Task: give the experimental result for Ge (Fd-3m, diamond, along [110]).
Answer: Young's modulus 137 GPa

Task: give the experimental result for Cr (film, evaporated film, nanoindentation).
Answer: Young's modulus 280 GPa

Q: What Young's modulus has been measured for Al2O3 (ceramic, commercial AD-998 alumina, specific gravity 3.82, not fully dense)?
A: 345 GPa.

Task: give the experimental result for Ni.
Answer: Young's modulus 196 GPa

Task: give the experimental result for Y (isotropic mean value).
Answer: Young's modulus 60.9 GPa

Q: What Young's modulus has been measured for ZnO (P63mc, wurtzite, tetrapod whiskers)?
A: 100 GPa.

Q: What Young's modulus has been measured for Pd (Fm-3m, fcc (A1), in tension)?
A: 110 GPa.

Q: What Young's modulus has been measured for Al (film, micromachined tensile device)?
A: 74.6 GPa.

Task: give the experimental result for Cu (minimum over crystal directions, 298 K).
Answer: Young's modulus 66.7 GPa

Task: give the experimental result for SiO2 (amorphous, silica glass, 293 K).
Answer: Young's modulus 68.9 GPa

Task: give the experimental result for CrSi2.
Answer: Young's modulus 347 GPa

Q: What Young's modulus has been measured for Pu (monoclinic)?
A: 96.5 GPa.

Q: What Young's modulus has been measured for SiC (ceramic, armour-grade tile, density 3.155 g/cm3)?
A: 391 GPa.

Task: give the experimental result for Cr3C2 (rhombic).
Answer: Young's modulus 380 GPa

Q: What Young's modulus has been measured for Si ((100) face, 50 nm peak indentation depth)?
A: 165 GPa.

Q: What Young's modulus has been measured for C60 (3D-polymerized fullerite, ultrahard, quenched after synthesis at 13 GPa and 1870 K)?
A: 850 GPa.